Experiments find that ThMo6S8 (R-3, rhombohedral, hexagonal axes) has a unit cell of a = 9.05 Å, c = 11.37 Å.